compound	superconducting temperature (experimental) [K]
VN (Fm-3m, NaCl type)	8.8
Nb (film, 3000 A thick film)	8.5
Al5Nb34V5Zr21Ti35 (Im-3m, polycrystal, bcc, arc-melted, nominal composition)	6.47
HfRe2 (hexagonal)	5.61
Tl2Ba2CaCu2O8 (layered perovskite type)	110
Sn0.95In0.05Te (bulk)	1.2
Tl2Ba2CuO6 (Tl-2201, annealed in Ar at 300 C, nominal oxygen content)	10
YBa2Cu3O7 (maximum Tc, optimal doping, printed as O6+delta)	93
B2LuOs (B2LuRu type)	2.66
Nb3Al (Pm-3n, A15, highest of several samples, quenched from melt and annealed)	18.5
SnTa3	8.35
Nb0.2Mo0.8 (bcc)	0.095
Ba0.6K0.4BiO3 (perovskite, approximate)	30
Ir (Fm-3m, fcc)	0.1
C (Fd-3m, film, diamond, heavily boron-doped, (111) homoepitaxial film, resistive onset)	11.4
UPt3 (single broad transition, approximate; splits by about 50 mK in better samples)	0.5
Tl2Ba2CuO6 (nominal oxygen content)	92
Sm1.2Mo6S8 (upper end (onset) of transition range, zero pressure)	2.97
Ti (α (hexagonal))	0.37
La1.8Sr0.2CuO4 (film, K2NiF4 type, epitaxial on (100) SrTiO3, annealed in air at 900 C, onset about 34 K, nominal target composition)	25
AlSr2Ca4Cu5O13 (tetragonal)	83
Nb3Sn (Pm-3n, A15, bronze-processed wire filaments, fully reacted 700 C/290 h)	17.9
Tc0.9627Fe0.0373 (hcp)	4.9
Mo0.42Re0.58 (P42/mnm, D8b)	6.35